Mo (for Nb, 2173 to 2548 K) was studied experimentally, and its activation energy of diffusion equals 108 kcal/mol.
As measured, Ti (polycrystal, β, lower-energy term of two, for V, 1173 to 1818 K) is found to have an activation energy of diffusion of 32.2 kcal/mol.
Pr (polycrystal, β, for In, 1073 to 1203 K) was studied experimentally, and its activation energy of diffusion equals 28.9 kcal/mol.
Ni (chemical diffusion, 0-0.93 at.% Mo, for Mo, 1423 to 1673 K) was studied experimentally, and its activation energy of diffusion equals 68.9 kcal/mol.
Ag0.951Cd0.049 (for Ag, 773 to 1073 K) was studied experimentally, and its activation energy of diffusion equals 37 kcal/mol.
Co (for Co) was studied experimentally, and its activation energy of diffusion equals 67.7 kcal/mol.
W (for P, 2153 to 2453 K) was studied experimentally, and its activation energy of diffusion equals 122 kcal/mol.
Ti0.95Mo0.05 (polycrystal, for U, 1173 to 1673 K) was studied experimentally, and its activation energy of diffusion equals 49.3 kcal/mol.
As measured, Cu0.72Zn0.28 (α, partial diffusion coefficient, for Cu, 973 to 1183 K) is found to have an activation energy of diffusion of 42.7 kcal/mol.
Li (polycrystal, 92.5% purity, for Cd, 353 to 447 K) was studied experimentally, and its activation energy of diffusion equals 16.05 kcal/mol.
As measured, Fe (polycrystal, very dilute carbon, near room temperature, for C) is found to have an activation energy of diffusion of 19.8 kcal/mol.
Co0.016Ti0.984 (polycrystal, for Ti, 1233 to 1777 K) was studied experimentally, and its activation energy of diffusion equals 34.7 kcal/mol.
Ti (P63/mmc, α, for O, 973 to 1073 K) was studied experimentally, and its activation energy of diffusion equals 48.2 kcal/mol.
As measured, Pd (for H) is found to have an activation energy of diffusion of 5 kcal/mol.
As measured, Ag (for Ag) is found to have an activation energy of diffusion of 45.5 kcal/mol.
Fe (Fm-3m, γ, for Cr, 1173 to 1723 K) was studied experimentally, and its activation energy of diffusion equals 69.7 kcal/mol.
Cu (alloy 0-9.25 at% Zn, for Zn, 914 to 1157 K) was studied experimentally, and its activation energy of diffusion equals 42 kcal/mol.
Al (initial alloy 0.85 or 0.17 at% Cu, for Cu, 730 to 838 K) was studied experimentally, and its activation energy of diffusion equals 32.6 kcal/mol.
Co0.672Fe0.328 (polycrystal, bcc, ferromagnetic, for Co, 903 to 1153 K) was studied experimentally, and its activation energy of diffusion equals 45.6 kcal/mol.
As measured, Fe (polycrystal, α, ferromagnetic, for Mn, 973 to 1033 K) is found to have an activation energy of diffusion of 55.8 kcal/mol.
Ag (infinite dilution, for In) was studied experimentally, and its activation energy of diffusion equals 40.6 kcal/mol.
As measured, Fe (α, chemical diffusion, solid solution range, for S, 1023 to 1173 K) is found to have an activation energy of diffusion of 48.9 kcal/mol.
As measured, UO2 (for Rn) is found to have an activation energy of diffusion of 59 kcal/mol.
As measured, Al2O3 (for O, along normal to (1-102), 1858 to 2113 K) is found to have an activation energy of diffusion of 188 kcal/mol.
As measured, UO2.08 (derived from sintering kinetics, O/U 2.08, for U) is found to have an activation energy of diffusion of 55 kcal/mol.
Ti0.95Fe0.05 (Im-3m, bcc, 5.8 wt% Fe, for Fe, 1119 to 1537 K) was studied experimentally, and its activation energy of diffusion equals 39.6 kcal/mol.
Ce (polycrystal, δ, for La, 998 to 1048 K) was studied experimentally, and its activation energy of diffusion equals 24.5 kcal/mol.
As measured, Sn0.01Zr0.99 (polycrystal, for Zr, 923 to 1100 K) is found to have an activation energy of diffusion of 62 kcal/mol.